- PbS: electron mass (experimental) 0.085 m_e
- AlAs (F-43m, zincblende, X minimum): electron mass (experimental) 0.35 m_e